The band gap in silver chromate amounts to 1.8 eV. For Nb3Ag, the band gap is zero.